As measured, B5H11 (P21/c, monoclinic, shortest B-B distance in molecule, for B-B) is found to have a bond length of 1.75 Å. As measured, La0.94Ce0.06FeO3 (orthorhombic perovskite, Fe-O2 bond, for Fe-O) is found to have a bond length of 1.972 Å. As measured, Cs6Ga2P4 (P21/c, terminal bond, for Ga-P) is found to have a bond length of 2.247 Å. As measured, BaTiSi3O9 (benitoite, 6 equal bonds, for Ti-O) is found to have a bond length of 1.942 Å. As measured, Mg2Al4Si5O18 (cordierite, mean of six, octahedral Mg site, for Mg-O) is found to have a bond length of 2.11 Å. NaKThF6 (P-3, shared (bridging) F, second set, for Th-F) was studied experimentally, and its bond length equals 2.42 Å. As measured, Ho3Fe5O12 (Ia-3d, garnet, shorter of two R-O distances, for Ho-O, 673 K) is found to have a bond length of 2.362 Å. MgCu2 (Fd-3m, MgCu2 type, for Mg-Mg) was studied experimentally, and its bond length equals 3.05 Å. As measured, Hg2F2 (for Hg-Hg) is found to have a bond length of 2.51 Å. ZrH2 (ε, for Zr-H) was studied experimentally, and its bond length equals 2.09 Å. Ca3Al2Si3O12 (Ia-3d, garnet (grossular), mean over coordination polyhedron, for Ca-O) was studied experimentally, and its bond length equals 2.406 Å. LiAlSiO4 (β-eucryptite, average apparent distance, for Si-O, 1040 K) was studied experimentally, and its bond length equals 1.606 Å.